{"formula": "Cu5Si (cubic)", "source": "experimental", "unit cell": "a = 6.211 Å"}
{"formula": "CdI2 (β, hexagonal)", "source": "experimental", "unit cell": "c = 13.67 Å"}
{"formula": "Ca2SiO4 (γ)", "source": "experimental", "unit cell": "a = 5.082 Å, b = 11.225 Å, c = 6.78 Å"}
{"formula": "ScF3 (Pm-3m, ReO3 type, 298 K)", "source": "experimental", "unit cell": "a = 4.011 Å"}
{"formula": "Na11TiNb2(Si2O7)2(PO4)2O3(OH) (vuonnemite)", "source": "experimental", "unit cell": "a = 5.498 Å, b = 7.161 Å, c = 14.45 Å"}
{"formula": "GdCl3 (PuBr3 type, 298 K)", "source": "experimental", "unit cell": "a = 3.88 Å, b = 11.73 Å, c = 8.52 Å"}
{"formula": "NiCu4Al7 (rhombohedral, approximate composition)", "source": "experimental", "unit cell": "a = 4.105 Å, c = 39.97 Å"}
{"formula": "GdCr3S6 (orthorhombic)", "source": "experimental", "unit cell": "b = 10.97 Å"}